Reported measurements

Gd3Al2Ga3O12 (garnet, Ce-doped) by measurement -> density 6.63 g/cm³
WTe2 by measurement -> density 9.4 g/cm³
Fe3C (Pnma, powder, cementite, 300 K) by measurement -> density 7.67 g/cm³
Bi2S3 (bismuthinite) by measurement -> density 6.78 g/cm³
Al2(PO4)(OH)F2(H2O)7 (Fddd, fluellite, from X-ray cell) by measurement -> density 2.16 g/cm³
Al2O3 (ceramic, 99.5% purity, nominally zero porosity, 298 K) by measurement -> density 3.89 g/cm³
Tb by measurement -> density 8.23 g/cm³
Fe2O3 (R-3c, hematite, given as specific gravity) by measurement -> density 5.2 g/cm³
H2O (ice VIII, 110 K) by measurement -> density 1.5 g/cm³
Zn3In2S6 (hexagonal) by measurement -> density 4.23 g/cm³
Pr (α, 298 K) by measurement -> density 6.769 g/cm³
Pb2(UO2)3O2(PO4)2(H2O)5 (P21/m, dumontite, measured specific gravity) by measurement -> density 5.65 g/cm³
Cd (near STP) by measurement -> density 8.65 g/cm³
TlBr (Pm-3m, B2) by measurement -> density 7.557 g/cm³
Cu6GeWSe8 (polycrystal, cubic, calculated from lattice parameter) by measurement -> density 6.104 g/cm³
Mn2(AsO4)(OH) (Pnnm, eveite, X-ray density) by measurement -> density 3.73 g/cm³